Reported measurements

formula, source, Curie temperature [K]
MnCr2O4 (spinel), measured, 55